| composition | Curie temperature [K], experimental |
|---|---|
| La0.6Bi0.1Sr0.15Ca0.15MnO3 | 291 |
| La(Fe0.9Si0.1)13B0.06 (Fm-3c, NaZn13 type) | 194 |
| DyRh4B4 (P42/nmc, CeCo4B4 type) | 10.7 |
| La0.5Pr0.5Fe11.5Si1.5C0.3 (Fm-3c, NaZn13 type) | 211 |